{"formula": "Cd (hexagonal, 298 K)", "source": "experimental", "elastic constant C44 [GPa]": 19.6}
{"formula": "Ca5(PO4)3(OH) (hydroxyapatite, hexagonal, fitted to leaky surface wave velocities)", "source": "experimental", "elastic constant C44 [GPa]": 47.6}
{"formula": "Li (cubic, 298 K)", "source": "experimental", "elastic constant C44 [GPa]": 8.78}
{"formula": "BeO (P63mc, wurtzite (bromellite), measured values adjusted to 0 K)", "source": "experimental", "elastic constant C44 [GPa]": 152}
{"formula": "ZnS (P63mc, wurtzite)", "source": "experimental", "elastic constant C44 [GPa]": 28.6}
{"formula": "C (graphite)", "source": "experimental", "elastic constant C44 [GPa]": 3.84}
{"formula": "Cu3Au (Pm-3m, L1_2, 298 K)", "source": "experimental", "elastic constant C44 [GPa]": 68}
{"formula": "LiH (7Li isotope, adiabatic, 298 K)", "source": "experimental", "elastic constant C44 [GPa]": 42.8}
{"formula": "PbS (Fm-3m, galena, 298 K)", "source": "experimental", "elastic constant C44 [GPa]": 25}
{"formula": "NaCl", "source": "experimental", "elastic constant C44 [GPa]": 12.72}
{"formula": "NaI (cubic)", "source": "experimental", "elastic constant C44 [GPa]": 7.33}
{"formula": "SiO2 (quartz, trigonal)", "source": "experimental", "elastic constant C44 [GPa]": 57.9}
{"formula": "PbTe (100 K)", "source": "experimental", "elastic constant C44 [GPa]": 14.65}
{"formula": "Cu", "source": "experimental", "elastic constant C44 [GPa]": 75.5}
{"formula": "RbCl (Fm-3m, rock salt)", "source": "experimental", "elastic constant C44 [GPa]": 4.75}
{"formula": "TiC (Fm-3m, halite)", "source": "experimental", "elastic constant C44 [GPa]": 178}
{"formula": "Nb (298 K)", "source": "experimental", "elastic constant C44 [GPa]": 28.22}
{"formula": "Al", "source": "experimental", "elastic constant C44 [GPa]": 30.9}
{"formula": "Si (fitted to measured unstressed surface wave velocities)", "source": "experimental", "elastic constant C44 [GPa]": 79.7}
{"formula": "Al (298 K)", "source": "experimental", "elastic constant C44 [GPa]": 28.34}
{"formula": "Ir (cubic, adiabatic, 298 K)", "source": "experimental", "elastic constant C44 [GPa]": 270}
{"formula": "LiF (Fm-3m, NaCl structure, 973 K)", "source": "experimental", "elastic constant C44 [GPa]": 49.7}
{"formula": "Zn (shear modulus on the basal plane, 298 K)", "source": "experimental", "elastic constant C44 [GPa]": 38}
{"formula": "CdSe (hexagonal)", "source": "experimental", "elastic constant C44 [GPa]": 13.17}
{"formula": "KCl (Fm-3m, B1, adiabatic, 298 K)", "source": "experimental", "elastic constant C44 [GPa]": 6.3}
{"formula": "PbF2 (cubic)", "source": "experimental", "elastic constant C44 [GPa]": 23}
{"formula": "Ni (Fm-3m, fcc, 298 K)", "source": "experimental", "elastic constant C44 [GPa]": 124}
{"formula": "NaBrO3 (298 K)", "source": "experimental", "elastic constant C44 [GPa]": 15.23}
{"formula": "Fe (Fm-3m, γ (fcc), adiabatic, approximate, 1428 K)", "source": "experimental", "elastic constant C44 [GPa]": 77}
{"formula": "SiO2 (β-quartz, 873 K)", "source": "experimental", "elastic constant C44 [GPa]": 35.85}
{"formula": "MgO", "source": "experimental", "elastic constant C44 [GPa]": 156.2}
{"formula": "Cd0.9Mn0.1Te (F-43m, zincblende)", "source": "experimental", "elastic constant C44 [GPa]": 19.6}